{"formula": "NaAl3Si3O10(OH)2 (paragonite-2M1, 298 K)", "source": "lab-measured", "monoclinic angle β [°]": 94.4}
{"formula": "NaSbBrF3(H2O)", "source": "lab-measured", "monoclinic angle β [°]": 91.88}
{"formula": "Mn4K2P10O30(H2O)18 (P21/a setting)", "source": "lab-measured", "monoclinic angle β [°]": 105.12}
{"formula": "Na2.6Zr2Si1.6P1.4O12 (powder, monoclinic NASICON)", "source": "lab-measured", "monoclinic angle β [°]": 123.8}
{"formula": "NbS2Cl2 (monoclinic, F2/m setting)", "source": "lab-measured", "monoclinic angle β [°]": 96.9}
{"formula": "Li3GaF6 (β (β-Li3VF6 type))", "source": "lab-measured", "monoclinic angle β [°]": 94.7}
{"formula": "V0.98Ti0.02O2 (M1, 298 K)", "source": "lab-measured", "monoclinic angle β [°]": 122.63}
{"formula": "Dy3Fe27.9V1.1H3.9 (powder)", "source": "lab-measured", "monoclinic angle β [°]": 97.14}
{"formula": "Sr21Ga3N17 (monoclinic)", "source": "lab-measured", "monoclinic angle β [°]": 94.7}
{"formula": "Na0.9K0.1NbO3 (powder, Q, distorted perovskite)", "source": "lab-measured", "monoclinic angle β [°]": 90.59}
{"formula": "MgSO4(H2O)6 (hexahydrite, 298 K)", "source": "lab-measured", "monoclinic angle β [°]": 98.3}
{"formula": "SmTaO4 (monoclinic)", "source": "lab-measured", "monoclinic angle β [°]": 95.62}
{"formula": "Eu2SiS4 (monoclinic, 100 K)", "source": "lab-measured", "monoclinic angle β [°]": 108.29}
{"formula": "Be2(PO4)(OH)(H2O)4 (moraesite)", "source": "lab-measured", "monoclinic angle β [°]": 97.93}
{"formula": "Tb0.90Y0.10Co3B2 (6.5 K)", "source": "lab-measured", "monoclinic angle β [°]": 90.099}
{"formula": "S3N2O2", "source": "lab-measured", "monoclinic angle β [°]": 96.64}